Measured properties

## HgTe
Lab-measured results
melting point: 943 K

## MgO
Lab-measured results
melting point: 3090 K

## BaO (Fm-3m, NaCl type)
Lab-measured results
melting point: 2250 K

## Xe(TeOF5)2
Lab-measured results
melting point: 309 K